Gap
- RhSe3: 0.7 eV
- Li2ZnSnSe4: 2.0 eV